compound	pressure derivative of the bulk modulus (measured)
TiO2 (P42/mnm, rutile)	6.5